Measured properties

CdTe (heavy holes) by measurement -> hole mass 0.63 m_e
GaAs (F-43m, zincblende, along [100], heavy holes) by measurement -> hole mass 0.35 m_e
Bi2Te3 (six valleys, band curvature mass, longitudinal, 298 K) by measurement -> hole mass 0.207 m_e
Si by measurement -> hole mass 0.52 m_e